Values from experiment

- BaIrO3 (9R): Curie temperature (measured) 180 K
- Ho0.6Gd0.4Al2 (in 19 kOe field): Curie temperature (measured) 87 K
- Fe80B20 (amorphous): Curie temperature (measured) 649 K
- RbNiF3 (6H): Curie temperature (measured) 139 K
- Fe0.105Ni0.895 (approximate, well-annealed): Curie temperature (measured) 760 K
- Fe2Cr0.97Mn0.03Al (B2 type, disordered): Curie temperature (measured) 385 K
- Nd2Co9.8Fe4.2B: Curie temperature (measured) 965 K
- Co5(OH)8(H2O)2(NO3)2: Curie temperature (measured) 30 K
- Co3Pt (chemically ordered): Curie temperature (measured) 1200 K
- GdRu2: Curie temperature (measured) 83 K
- Pb4Fe2MnWO12 (perovskite, ferrimagnetic): Curie temperature (measured) 143 K
- Nd0.5Pb0.5MnO3 (perovskite): Curie temperature (measured) 184 K
- CoMnO3 (R-3, ilmenite): Curie temperature (measured) 397 K
- Nd0.5Sr0.3Na0.2MnO3 (Pnma, orthorhombic perovskite): Curie temperature (measured) 275 K
- Fe2(MoO4)3 (L-type ferrimagnetic ordering temperature): Curie temperature (measured) 12 K
- YFe2 (crystalline compound): Curie temperature (measured) 550 K
- LuCo4B: Curie temperature (measured) 396 K
- GdCo2 (Fd-3m, MgCu2 type): Curie temperature (measured) 412 K
- Ce0.4Nd0.6Al2 (in 19 kOe field): Curie temperature (measured) 39 K
- La2NiMnO6 (approximate value): Curie temperature (measured) 300 K
- ErTiFe11: Curie temperature (measured) 502 K
- Sr2.5La1.5Mn3O9.98 (approximate): Curie temperature (measured) 130 K
- TbCo12B6 (R-3m): Curie temperature (measured) 154 K
- Mn2VO4: Curie temperature (measured) 45 K
- Ba4Co2Fe36O60 (U-type): Curie temperature (measured) 707 K
- PuP: Curie temperature (measured) 125 K
- Eu0.966Gd0.034O: Curie temperature (measured) 137 K
- MnCr2S4 (spinel): Curie temperature (measured) 66 K
- La0.7Ca0.3MnO3 (film, epitaxial film on BaTiO3, before substrate compression): Curie temperature (measured) 240 K
- Ho (hexagonal, transition from antiferromagnetic phase on cooling): Curie temperature (measured) 19 K
- Pr0.5Sr0.45K0.05MnO3: Curie temperature (measured) 314 K
- Tb0.803Pr0.197 (P63/mmc, hcp, hcp phase formed by low-temperature martensitic transformation): Curie temperature (measured) 164 K